The band gap is 2.72 eV in SrHgSnS4, against 0.8 eV in Rh2S3.